Experimental results

compound, source, density [g/cm³]
K2Hg6S7, measured, 6.43
"Ca0.25Er3.75(Si2O7)Se2.75Cl0.25 (tetragonal, calculated from X-ray cell)", measured, 7.177
"Ti (α (hcp), unalloyed, commercially pure)", measured, 4.5
"Pb7Sb8S19 (heteromorphite, monoclinic, directly measured)", measured, 5.73
Ba3Zn6(TeO6)(Si2O7)2 (monoclinic), measured, 5.025
Si3N4 (hexagonal), measured, 3.24
Ca2SiO4 (belite), measured, 3.28
"Au6Hg5 (P63/mcm, hexagonal, in equilibrium with Hg)", measured, 16.875